- La1.91Ba0.09CuO4: superconducting temperature (lab-measured) 32 K
- LuOsB2 (oP16 (LuRuB2 type)): superconducting temperature (lab-measured) 2.7 K
- La2CuO4 (long anneal in 1 bar oxygen, oxygen content not exact, possibly grain-surface superconductivity): superconducting temperature (lab-measured) 37 K
- Pb3Zr5 (P63/mcm, D8_8): superconducting temperature (lab-measured) 4.6 K
- Ga (zero field): superconducting temperature (lab-measured) 1.1 K
- YBa2Cu3O7 (optimal hole doping, oxygen content 7-x): superconducting temperature (lab-measured) 92 K
- HgBa2CaCu2O6 (oxygen excess delta, optimum Tc): superconducting temperature (lab-measured) 127 K
- La2CuO4.08 (oxygen-rich phase, annealed in 25 kbar O2, approximate oxygen content): superconducting temperature (lab-measured) 38 K
- LuRu2: superconducting temperature (lab-measured) 0.86 K
- Pb (film, nominal value): superconducting temperature (lab-measured) 7.2 K
- YBa2Cu3O7 (ceramic, oxygen deficiency x approximately 0.0): superconducting temperature (lab-measured) 91 K
- Ga (orthorhombic): superconducting temperature (lab-measured) 1.1 K
- YBa1.5K0.5(Cu0.99Fe0.01)3O6.5 (orthorhombic): superconducting temperature (lab-measured) 88 K
- Tl2Sr2CaCu2O8: superconducting temperature (lab-measured) 44 K
- AuNb3 (Im-3m, A2): superconducting temperature (lab-measured) 1.2 K
- Nb0.9992Ga0.0008 (polycrystal, Nb-base solid solution, drawn wire, 0.06 wt.% Ga): superconducting temperature (lab-measured) 9.4 K
- Y0.8Pr0.15Ca0.05Ba2Cu3O6.79 (ceramic, orthorhombic, onset): superconducting temperature (lab-measured) 78 K
- TlBa2Ca3Cu4O11 (maximum observed in class): superconducting temperature (lab-measured) 122 K
- HgBa2Ca2Cu3O8 (film, Hg1223, Re-doped, zero resistance, on SrTiO3): superconducting temperature (lab-measured) 128 K
- SrTiO3 (chemically doped bulk, maximum over doping): superconducting temperature (lab-measured) 0.4 K
- BaFe2(As0.6P0.4)2 (film, onset, nominal target composition, epitaxial on MgO): superconducting temperature (lab-measured) 26 K
- Sr0.67Pt3B2 (hP12 (Ba0.67Pt3B2 type)): superconducting temperature (lab-measured) 2.8 K
- Os (zero field): superconducting temperature (lab-measured) 0.7 K
- Bi1.8Pb0.4Sr1.72Ca2Cu3O10 (Bi-2223, oxygen excess of unstated delta): superconducting temperature (lab-measured) 111 K
- SrTiO3 (carrier-doped, not the stoichiometric insulator): superconducting temperature (lab-measured) 0.3 K
- GeTe (2.7e+21 carriers per cm³, Ag-doped): superconducting temperature (lab-measured) 0.21 K
- Re0.7W0.3 (σ-phase): superconducting temperature (lab-measured) 4.9 K
- CaRh1.2Sn4.5 (Pm-3n, cP40): superconducting temperature (lab-measured) 8.7 K
- YBa2Cu3O7 (orthorhombic, resistive midpoint, oxygen content nominal): superconducting temperature (lab-measured) 92 K
- Al (fcc): superconducting temperature (lab-measured) 1.2 K
- Pb (zero field): superconducting temperature (lab-measured) 7.2 K
- HgBa2Ca2Cu3O8 (Hg1223, highest value, oxygen content variable): superconducting temperature (lab-measured) 134 K